Be (for Be, in the basal plane, 836 to 1321 K) by measurement -> diffusion prefactor D0 0.52 cm²/s
KCl (converted from measured mobility by Einstein relation, for Cu) by measurement -> diffusion prefactor D0 55 cm²/s